Reported measurements

Measurements on Au0.47Mn0.53 (tetragonal, 47 at.% Au, 378 K) yield a unit cell of c = 3.134 Å.
By experiment, one obtains for Co4GaGe3 (P213, B20 type) a unit cell of a = 4.639 Å.
Measurements on Cu7.38Mn4Sn12S32 (cubic) yield a unit cell of a = 10.415 Å.
By experiment, one obtains for ThS (Fm-3m, NaCl type) a unit cell of a = 5.682 Å.
Measurements on Na2SO4 (trigonal, high-temperature phase above 241 C) yield a unit cell of a = 5.4 Å, c = 7.27 Å.
Measurements on Al13Ba7 (P-3m1) yield a unit cell of a = 6.099 Å, c = 17.269 Å.
Measurements on Pb2CoWO6 (cubic) yield a unit cell of a = 8.017 Å.
By experiment, one obtains for La0.22Ta0.67W0.33O3 (cubic perovskite) a unit cell of a = 3.895 Å.
By experiment, one obtains for LiTaO3 (R3c, melt Ta/Li ratio 0.95, 298 K) a unit cell of a = 5.154 Å, c = 13.781 Å.
By experiment, one obtains for FeCr2O4 (Fd-3m, chromite, spinel, natural chromite at 0% Al2O3) a unit cell of a = 8.36 Å.
By experiment, one obtains for Hg0.8Mo0.2Ba2CuO4.4 a unit cell of a = 3.882 Å, c = 9.378 Å.
Measurements on Li0.12Na0.88Ta0.05Nb0.95O3 (R3c, ceramic, rhombohedral R3c, initial ceramic, minor phase beside P21ma) yield a unit cell of a = 5.464 Å, c = 13.718 Å.
By experiment, one obtains for OsS2 (Pa-3, C2 (pyrite type)) a unit cell of a = 5.63 Å.
Measurements on MnTa2O6 (columbite type, disordered, metal atoms statistically distributed) yield a unit cell of a = 4.75 Å, b = 5.74 Å.
Measurements on SrHfO3 (perovskite, pseudocubic cell) yield a unit cell of a = 4.069 Å.
By experiment, one obtains for NaScS2 (R-3m, α-NaFeO2 type) a unit cell of a = 3.751 Å, c = 19.744 Å.
By experiment, one obtains for ZrGa2 (ZrGa2 type) a unit cell of a = 12.894 Å, b = 3.994 Å, c = 4.123 Å.
Measurements on HgAl2Se4 (defect chalcopyrite) yield a unit cell of c = 10.72 Å.
By experiment, one obtains for Li2SO4(H2O) a unit cell of a = 5.45 Å, b = 4.872 Å, c = 8.164 Å.
Measurements on KNO3 (R-3m, β, trigonal) yield a unit cell of a = 5.425 Å, c = 9.836 Å.
Measurements on SrZr0.91Er0.01Yb0.08O2.955 (ceramic, orthorhombic perovskite) yield a unit cell of a = 5.823 Å, b = 8.211 Å, c = 5.803 Å.
Measurements on Mn2VO4 (Fd-3m, spinel) yield a unit cell of a = 8.575 Å.
Measurements on SmCo12B6 (R-3m, SrNi12B6 type) yield a unit cell of a = 9.47 Å, c = 7.458 Å.
Measurements on Si3N4 (P63/m, β) yield a unit cell of a = 7.608 Å, c = 2.911 Å.
By experiment, one obtains for CrS1.22 (monoclinic deformed NiAs type, Cr-rich phase boundary, about 55 at.% S) a unit cell of a = 5.98 Å, b = 3.44 Å, c = 5.68 Å.
Measurements on Nb0.6Ru0.4 (body-centred tetragonal) yield a unit cell of a = 3.147 Å, c = 3.218 Å.
Measurements on Na2K2P4O12(H2O)2 (P41, tetragonal form II) yield a unit cell of a = 7.928 Å, c = 21.66 Å.
Measurements on CaGa2Se4 (BaIn2Se4 type) yield a unit cell of a = 21.06 Å, b = 21 Å, c = 12.66 Å.
Measurements on Al2SiO5 (andalusite) yield a unit cell of a = 7.79 Å, b = 7.9 Å, c = 5.56 Å.
Measurements on MgAl2O4 (Fd-3m, spinel, flux-grown, slowly cooled, 293 K) yield a unit cell of a = 8.081 Å.
Measurements on PrFe10SiC0.5 (I41/amd, BaCd11 type) yield a unit cell of a = 10.107 Å, c = 6.534 Å.
Measurements on TiCl4 (SnBr4 type, 241 K) yield a unit cell of a = 9.7 Å, b = 6.48 Å, c = 9.75 Å.